Values from experiment

composition & method & superconducting temperature [K] \\
\hline
HgBa2Ca3Cu4O10 (polycrystal, Hg-1234, Hg-deficient, about 0.25 nominal) & experiment & 126 \\
LiFeAs (111 type) & experiment & 18 \\
Pb2Sr2Y0.6Ca0.4Cu3O8 & experiment & 70 \\
YOs4P12 (Im-3, filled skutterudite, approximate onset of sharp resistive transition) & experiment & 3 \\
La6Cr21N23 (rocksalt superstructure) & experiment & 2.7 \\
Zr (film, vapour-quenched disordered film, not bulk) & experiment & 3.5 \\
Ba0.6K0.4Bi0.9Pb0.1O3 & experiment & 21.5 \\
KC6 (intercalated under pressure) & experiment & 1.5 \\
YBa2Cu4O8 (Y124) & experiment & 81 \\
La (higher of two listed transitions) & experiment & 5.8 \\
La3Se4 & experiment & 7.4 \\
HfOsP (P-62m, Fe2P type) & experiment & 6.1 \\
La1.85Sr0.15Cu0.995Zn0.005O4 (powder) & experiment & 31.9 \\
YRuB2 (powder, LuRuB2 type) & experiment & 7.6 \\
Nb3Os (Pm-3n, A15) & experiment & 1.1 \\
Bi2Sr2CuO6 (orthorhombic Bi-2201) & experiment & 10 \\